Values from experiment

Q: What superconducting temperature has been measured for GaV1.95?
A: 5.3 K.

Q: What superconducting temperature has been measured for NbReSi (FeTiSi type)?
A: 5.1 K.

Q: What superconducting temperature has been measured for V0.26Zr0.74 (approximate value)?
A: 5.9 K.

Q: What superconducting temperature has been measured for UPt3 (hexagonal, approximate, double transition, zero field)?
A: 0.5 K.

Task: give the experimental result for Nb3Ge (Pm-3n, A-15, approximate; equilibrium Nb-rich off-stoichiometric phase, about 14-18 at.% Ge).
Answer: superconducting temperature 6 K

Q: What superconducting temperature has been measured for CMo (hexagonal)?
A: 7.7 K.

Q: What superconducting temperature has been measured for Nb3In (Pm-3n, A15, high-pressure synthesised)?
A: 9.2 K.

Q: What superconducting temperature has been measured for CeCoIn5?
A: 2.23 K.

Task: give the experimental result for Cu0.12Bi2Se3 (Cu-intercalated, Cu content 0.12 to 0.15).
Answer: superconducting temperature 3.8 K

Q: What superconducting temperature has been measured for PrRu4Sb12?
A: 1.1 K.

Q: What superconducting temperature has been measured for SiV2.7Zr0.3?
A: 13.2 K.

Task: give the experimental result for PdTe1.08 (P63/mmc, NiAs type).
Answer: superconducting temperature 1.88 K

Task: give the experimental result for Cu1.2Mo6S8 (metastable quenched composition, low-temperature modification).
Answer: superconducting temperature 5.6 K

Task: give the experimental result for Fe0.5Ni0.5U6.
Answer: superconducting temperature 2.3 K

Task: give the experimental result for Nb (film, thin film for nanowire detectors, Tc reduced from bulk).
Answer: superconducting temperature 4.5 K

Task: give the experimental result for Ca0.83La0.17Fe2(As0.94P0.06)2 (zero resistivity; onset at 48 K).
Answer: superconducting temperature 45 K